Measured properties

According to lab measurements, Pu (β, above 125 C, I2/m setting) has a unit cell of a = 9.284 Å, b = 10.463 Å, c = 7.859 Å.
In the laboratory, LiV2O4 (Fd-3m, spinel) shows a unit cell of a = 8.24 Å.
According to lab measurements, (SnSe)1.15VSe2 (film, SnSe sublattice of misfit layer compound) has a unit cell of a = 5.935 Å.
According to lab measurements, TbVO3 (orthorhombic) has a unit cell of a = 5.325 Å, b = 5.606 Å, c = 7.614 Å.
According to lab measurements, Tl2WO4 (III, hexagonal, 298 K) has a unit cell of a = 6.281 Å, c = 8.115 Å.
In the laboratory, ZnSiP2 shows a unit cell of a = 5.399 Å.
According to lab measurements, Co3Mo (hP8) has a unit cell of a = 5.13 Å.
According to lab measurements, PbSe (cubic) has a unit cell of a = 6.122 Å.
In the laboratory, Y4Si2O7N2 (J-phase, YAM type, monoclinic) shows a unit cell of a = 7.558 Å, b = 10.446 Å, c = 10.812 Å.
According to lab measurements, K2S3 (triclinic cell) has a unit cell of a = 6.42 Å, b = 12.4 Å, c = 12.52 Å.
According to lab measurements, Cu0.19Pb2.22Sb1.17Bi0.62S5 (jaskolskiite) has a unit cell of a = 11.331 Å, b = 19.871 Å, c = 4.1 Å.
According to lab measurements, La1.5Mg0.5Ni7 (P63/mmc, powder, 2H (Ce2Ni7 type)) has a unit cell of a = 5.041 Å, c = 24.282 Å.